Experimental results

| compound | longitudinal speed of sound [m/s], experimental |
|---|---|
| TiO2 (P42/mnm, rutile, from elastic constants, along [100]) | 8014 |
| Pb0.96Mn0.04Te | 2798 |
| ZnO (along c) | 6400 |
| LiNa5Mo9O30 (along a) | 4100 |
| Zn (P63/mmc, hcp (Mg type)) | 3890 |
| SnSe (Pnma, along b, 300 K) | 2730 |
| Au (along [100]) | 3210 |
| Zn4Si2O7(OH)2(H2O) (hemimorphite, near a-b plane; along = direction cosines, along [-0.975,0.218,0.033], 298 K) | 5179 |